Values from experiment

Task: give the experimental result for Ta (293 K).
Answer: resistivity 13 μΩ cm

Task: give the experimental result for NbN (293 K).
Answer: resistivity 60 μΩ cm

Q: What resistivity has been measured for Cu0.706Zn0.294 (30 wt% Zn, 293 K)?
A: 6.3 μΩ cm.

Task: give the experimental result for Pt0.764Ni0.236.
Answer: resistivity 27 μΩ cm

Q: What resistivity has been measured for TiC (298 K)?
A: 30 μΩ cm.

Task: give the experimental result for Ni (commercial purity, annealed sheet).
Answer: resistivity 6.8 μΩ cm

Task: give the experimental result for HfN (fcc).
Answer: resistivity 26 μΩ cm

Task: give the experimental result for Mg (293 K).
Answer: resistivity 4.2 μΩ cm

Q: What resistivity has been measured for Tm (295 K)?
A: 62 μΩ cm.

Q: What resistivity has been measured for Fe (ideal resistivity, 150 K)?
A: 3.1 μΩ cm.

Task: give the experimental result for Pt0.899Ir0.101 (273 K).
Answer: resistivity 25 μΩ cm

Task: give the experimental result for Na (273 K).
Answer: resistivity 4.7 μΩ cm

Task: give the experimental result for SrRuO3 (film, epitaxial on SrTiO3, grown at 100 mTorr O2, slightly Ru-deficient).
Answer: resistivity 224 μΩ cm

Q: What resistivity has been measured for Cr (polycrystal, electrodeposited, annealed at 1200 C, 0.05% oxygen)?
A: 13 μΩ cm.

Q: What resistivity has been measured for Al (300 K)?
A: 2.7 μΩ cm.

Task: give the experimental result for NiSi2 (approximate value, silicide formed at 750 C).
Answer: resistivity 50 μΩ cm

Task: give the experimental result for Mg (hexagonal, along c, 293 K).
Answer: resistivity 3.8 μΩ cm

Task: give the experimental result for Mo (1200 K).
Answer: resistivity 30 μΩ cm

Task: give the experimental result for Sm (rhombohedral, 293 K).
Answer: resistivity 91 μΩ cm

Task: give the experimental result for C16SbF5 (conductivity, along metallic layers, in the basal plane, 295 K).
Answer: resistivity 1.5 μΩ cm

Q: What resistivity has been measured for Pu (α, value at 300 K minus value at 4 K, 300 K)?
A: 138 μΩ cm.

Q: What resistivity has been measured for Mg (298 K)?
A: 4.5 μΩ cm.

Task: give the experimental result for Fe80P16C3B1 (amorphous).
Answer: resistivity 168 μΩ cm

Task: give the experimental result for Pd (conductivity, very pure, 371.7 K).
Answer: resistivity 14 μΩ cm